composition, source, hole mobility [cm²/(V s)]
"HgI2 (drift, 298 K)", experimental, 6
"In0.84Ga0.16As0.34P0.66 (film, 2.3e+16 carriers per cm³, p-type, Zn-doped, LPE on InP)", experimental, 71
"CdTe (near-intrinsic impurity level, 500 K)", experimental, 40
"Si (conductivity mobility, ultrapure sample, 300 K)", experimental, 505
"SnSe (layered orthorhombic, undoped p-type, approximate, along b, 298 K)", experimental, 250
"GaAs (film, 4.6e+15 carriers per cm³, p-type, undoped epitaxial layer, 293 K)", experimental, 430
"SiC (film, 3.9e+19 carriers per cm³, p-type, undoped polycrystalline plasma CVD film, deposited at 1040 C, C/Si 1.00, Hall)", experimental, 0.6
"InP (F-43m, 1e+19 carriers per cm³, zincblende, approximate, doping about 1e19 cm-3, 77 K)", experimental, 18
"InAs (F-43m, 77 K)", experimental, 690
"IrSb3 (Im-3, polycrystal, 7.1e+18 carriers per cm³, skutterudite, p-type, as-prepared, 298 K)", experimental, 1380
"IrSb3 (1.8e+19 carriers per cm³, 298 K)", experimental, 1200
"Si (intrinsic (lattice) mobility, Hall, 298 K)", experimental, 365
"AlSb (F-43m, 1e+16 carriers per cm³, zincblende, p-type, 300 K)", experimental, 400
"CdTe (2.5e+15 carriers per cm³, p-type, vapour-grown, 80 ohm cm, 290 K)", experimental, 35
"CoSb3 (Im-3, skutterudite, approximate value, 298 K)", experimental, 3000
"PbTe (1.7e+18 carriers per cm³, p-type, Au-doped 2.7e-3 at.%, Hall, 300 K)", experimental, 790
"ErP (Fm-3m, film, 1.4e+20 carriers per cm³, NaCl type, semimetal, 11 nm epitaxial layer, Hall, 300 K)", experimental, 190
"In0.05Ga0.95N (film, 2.5e+17 carriers per cm³, p-type, Mg-doped (10% Mg in target), sputtered at 400 C, Hall, 298 K)", experimental, 45
"Cu2O (average, approximate, 170 K)", experimental, 200
"AgBr (approximate value, large crystals, drift, 298 K)", experimental, 1
"PbS (rock salt, 300 K)", experimental, 500
"S (orthorhombic, approximate; perpendicular to (111) plane, drift, 298 K)", experimental, 10
"AlN (adamantine, Hall, 300 K)", experimental, 14
Cd0.8Zn0.2Te (298 K), experimental, 100
"GaAs (p-type, acceptor concentration 1e21 cm-3, 298 K)", experimental, 18
"Hg5In2Te8 (7e+12 carriers per cm³, p-type, Hall, 300 K)", experimental, 210
"CdGeAs2 (I-42d, chalcopyrite, 300 K)", experimental, 1500
"ZnSiAs2 (I-42d, 8e+16 carriers per cm³, p-type, grown by SiCl4 transport, Hall, 298 K)", experimental, 32
"B (heavy-mass holes, 300 K)", experimental, 2
"GaAs0.9Sb0.1 (film, 1.2e+18 carriers per cm³, vapour-grown epitaxial single crystal, 300 K)", experimental, 55
"ZnS (zincblende, wurtzite, high purity, 300 K)", experimental, 10
"ZnS (F-43m, sphalerite, 700 K)", experimental, 5